Experimental results

## Pr2Sn2O7 (Fd-3m, pyrochlore)
Measured results
Curie-Weiss temperature: 0.32 K

## TbZn2 (Imma, KHg2 type)
Measured results
Curie-Weiss temperature: 58 K

## Cr3Se4 (C2/m)
Measured results
Curie-Weiss temperature: -60 K

## K2ReCl6
Measured results
Curie-Weiss temperature: -90 K

## TbAl1.92Ni0.08
Measured results
Curie-Weiss temperature: 102 K

## KMn0.739Co0.261F3 (fitted over 300 to 600 K)
Measured results
Curie-Weiss temperature: -180 K

## CeFe2Al9.9Si0.1 (Cmcm, polycrystal, YbFe2Al10 type, modified Curie-Weiss fit above 100 K)
Measured results
Curie-Weiss temperature: -346 K

## Mg0.4Mn0.6WO4
Measured results
Curie-Weiss temperature: -43.5 K

## Zr40Cu54Gd6 (amorphous, fitted above 85 K)
Measured results
Curie-Weiss temperature: 29.5 K

## GdRh5 (high-temperature phase, unannealed)
Measured results
Curie-Weiss temperature: 38 K

## Fe0.7Co0.3Ti
Measured results
Curie-Weiss temperature: 37 K

## FeF2 (P42/mnm)
Measured results
Curie-Weiss temperature: -117 K

## Co2TiAl (Fm-3m, L2_1)
Measured results
Curie-Weiss temperature: 145 K

## TbBi (Fm-3m, NaCl type)
Measured results
Curie-Weiss temperature: -33 K

## NdAu2In (Fm-3m, L2_1 (Heusler))
Measured results
Curie-Weiss temperature: -8 K

## NiSO4
Measured results
Curie-Weiss temperature: -82 K

## NpBe13 (Fm-3c, polycrystal, NaZn13 type, Curie-Weiss fit below 70 K)
Measured results
Curie-Weiss temperature: -12 K

## BaTbO3 (perovskite)
Measured results
Curie-Weiss temperature: -36 K

## Rb0.64Mn(Fe(CN)6)0.88(H2O)1.7 (Fm-3m, powder, high-temperature cubic)
Measured results
Curie-Weiss temperature: -6 K

## Fe2F5(H2O)7 (fit 4.2-60 K)
Measured results
Curie-Weiss temperature: -6.9 K

## TbB4 (powder)
Measured results
Curie-Weiss temperature: -43 K

## Fe0.5Li0.5NiGeO4 (spinel)
Measured results
Curie-Weiss temperature: 180 K

## CeTl3 (Pm-3m, AuCu3 type)
Measured results
Curie-Weiss temperature: -9 K

## LuFe4B
Measured results
Curie-Weiss temperature: 596 K

## TbRu2Ge2
Measured results
Curie-Weiss temperature: -3 K

## TmSe0.6Te0.4
Measured results
Curie-Weiss temperature: -2 K

## Ce0.99Co4Sb9.65Ge2.51 (polycrystal, filled skutterudite, modified Curie-Weiss fit, 2-295 K)
Measured results
Curie-Weiss temperature: 0.27 K

## Mn2Si
Measured results
Curie-Weiss temperature: -5 K

## Ni2MnGa (Fm-3m, L2_1)
Measured results
Curie-Weiss temperature: 381 K

## ThU2S5
Measured results
Curie-Weiss temperature: -27 K

## MnAu3 (orthorhombic, approximate, fit above 150 K)
Measured results
Curie-Weiss temperature: 200 K

## Fe3Si4O10(OH)2 (powder, minnesotaite, powder average)
Measured results
Curie-Weiss temperature: 38 K